Values from experiment

Measurements on Bi3.7Sr0.3Ti2.7Ta0.3O12 (ceramic, conventionally sintered) yield a piezoelectric coefficient d33 of 14.6 pC/N.
By experiment, one obtains for SbSI (peak value, close to Curie temperature) a piezoelectric coefficient d33 of 2000 pC/N.
Measurements on K0.47Na0.47Li0.06NbO3 (ceramic, 298 K) yield a piezoelectric coefficient d33 of 235 pC/N.
By experiment, one obtains for CdS a piezoelectric coefficient d33 of 10.7 pC/N.
Measurements on PbNb2O6 (ceramic, poled piezoceramic) yield a piezoelectric coefficient d33 of 80 pC/N.
Measurements on ZnO (film, effective thin-film coefficient d33,f, along c) yield a piezoelectric coefficient d33 of 5.9 pC/N.
By experiment, one obtains for BaTiO3 (hydrothermally grown, grain size 1-2 um) a piezoelectric coefficient d33 of 460 pC/N.
By experiment, one obtains for Bi0.36Pb0.64Sc0.36Ti0.64O3 (ceramic, perovskite, poled ceramic near morphotropic phase boundary) a piezoelectric coefficient d33 of 460 pC/N.
By experiment, one obtains for BaTiO3 (ceramic, tetragonal, 298 K) a piezoelectric coefficient d33 of 191 pC/N.
By experiment, one obtains for Bi0.48Na0.48Ba0.04Ti0.96Zr0.04O3 (ceramic, pseudocubic perovskite, poled ceramic, static) a piezoelectric coefficient d33 of 112 pC/N.
Measurements on PbNb2O6 (ceramic) yield a piezoelectric coefficient d33 of 93.4 pC/N.
Measurements on BaTiO3 (ceramic, poled, low signal, 298 K) yield a piezoelectric coefficient d33 of 190 pC/N.